- Yb (Fm-3m, fcc): density (measured) 7 g/cm³